Reported measurements

compound, source, unit cell
"NiSe (film, orthorhombic, formed by annealing at about 150 C)", measured, "a = 6.26 Å, b = 3.71 Å, c = 10.8 Å"
"Fe3O4 (Fd-3m, H1_1 (spinel type))", measured, a = 8.42 Å
Mn5Si2.4Ge0.6 (polycrystal), measured, "a = 6.94 Å, c = 4.85 Å"
"TiO2 (I41/amd, powder, anatase, sol-gel, annealed at 673 K, 15 nm crystallites)", measured, "a = 3.772 Å, c = 9.482 Å"
"SiO2 (α-quartz, 298 K)", measured, "a = 4.91 Å, c = 5.4 Å"
"MgZn2 (hexagonal, rod precipitate in Mg alloy)", measured, "a = 5.2 Å, c = 8.5 Å"
"Sm3Ni13B2 (P6/mmm, 298 K)", measured, a = 4.99 Å
"CaAl2Si4O12(H2O)4 (laumontite, monoclinic, unique axis c, gamma 112 deg)", measured, "a = 7.6 Å, b = 14.8 Å, c = 13.1 Å"